Reported measurements

In the laboratory, ZrO2 (ceramic, monoclinic, 1273 K) shows a thermal conductivity of 2 W/(m K).
According to lab measurements, Sr0.85La0.15TiO3 (873 K) has a thermal conductivity of 3 W/(m K).
In the laboratory, HfC (Fm-3m, rocksalt, 298 K) shows a thermal conductivity of 25.1 W/(m K).
According to lab measurements, Fe (298 K) has a thermal conductivity of 75.31 W/(m K).
According to lab measurements, MnSi1.75 (lattice part, Wiedemann-Franz carrier part subtracted, along a) has a thermal conductivity of 3.25 W/(m K).
According to lab measurements, TiO (Fm-3m, cubic NaCl type) has a thermal conductivity of 11 W/(m K).
According to lab measurements, Si3N4 (ceramic, approximate value, 298 K) has a thermal conductivity of 32 W/(m K).
In the laboratory, Al (commercial purity (1100)) shows a thermal conductivity of 230 W/(m K).
According to lab measurements, Pd (77 K) has a thermal conductivity of 82 W/(m K).
In the laboratory, Li (Im-3m, bcc) shows a thermal conductivity of 84 W/(m K).
In the laboratory, Al2O3 (ceramic, 99.5% pure) shows a thermal conductivity of 32.3 W/(m K).
According to lab measurements, CdPb2Bi4S9 (lattice part, n-type, 775 K) has a thermal conductivity of 0.5 W/(m K).
According to lab measurements, Ca2.75Gd0.25Co4O9 (polycrystal, 300 K) has a thermal conductivity of 2.5 W/(m K).
In the laboratory, PbTe (polycrystal, 5.1e+18 carriers per cm³, total, p-type, Ag-doped, spark plasma sintered, 100 nm to 1 um grains, 95% dense, 298 K) shows a thermal conductivity of 2.8 W/(m K).
In the laboratory, ZnSb (Pbca, 298 K) shows a thermal conductivity of 1.4 W/(m K).
According to lab measurements, C (Fd-3m, diamond, type II, 298 K) has a thermal conductivity of 2400 W/(m K).
According to lab measurements, SiC (cubic, CVD material, 1600 K) has a thermal conductivity of 34.6 W/(m K).
In the laboratory, Pd (1200 K) shows a thermal conductivity of 102 W/(m K).
According to lab measurements, Lu3Al5O12 (201 K) has a thermal conductivity of 12.2 W/(m K).
In the laboratory, Fe (293 K) shows a thermal conductivity of 83.74 W/(m K).
According to lab measurements, SnSe (lattice part, undoped, along c, 300 K) has a thermal conductivity of 1.7 W/(m K).
In the laboratory, Fe (0.1% impurities, 273 K) shows a thermal conductivity of 74.4 W/(m K).
In the laboratory, TiC0.97 (90 K) shows a thermal conductivity of 34 W/(m K).
In the laboratory, K2Bi8Se13 (β, 298 K) shows a thermal conductivity of 1.28 W/(m K).